As measured, LiNbO3 (at 633 nm, r22 (r222), clamped, 2% ZrO2-doped, 298 K) is found to have a Pockels coefficient of 2.9 pm/V.